LaSe has no band gap: it is a metal.

The band gap of GeIrLa is 0 eV, as it is metallic.